According to lab measurements, Mg (hcp, minimum over crystal directions) has a shear modulus of 16.7 GPa.
In the laboratory, AlN (ceramic, average over several tests) shows a shear modulus of 131 GPa.
In the laboratory, Ag (bulk) shows a shear modulus of 30 GPa.
In the laboratory, Cu (polycrystal) shows a shear modulus of 47.07 GPa.
According to lab measurements, Au (polycrystal, fcc) has a shear modulus of 27.4 GPa.
In the laboratory, Al (commercial-purity 1100 aluminum, 298 K) shows a shear modulus of 26.2 GPa.
In the laboratory, MgO (along [100]) shows a shear modulus of 155 GPa.
In the laboratory, Si (derived from measured stiffnesses, along [111]) shows a shear modulus of 57.5 GPa.
According to lab measurements, AgCl (face centered cubic) has a shear modulus of 7.099 GPa.
According to lab measurements, Ni (commercially pure nickel (Ni 200), 773 K) has a shear modulus of 69 GPa.
In the laboratory, Fe (α) shows a shear modulus of 83 GPa.
According to lab measurements, Al (pure, soft) has a shear modulus of 27 GPa.
According to lab measurements, Al (99.99% purity, 293 K) has a shear modulus of 25.5 GPa.
In the laboratory, Ca3Fe2(SiO4)3 (andradite) shows a shear modulus of 90 GPa.
According to lab measurements, Cu (bulk) has a shear modulus of 48 GPa.
According to lab measurements, Zr (α, hcp) has a shear modulus of 36.4 GPa.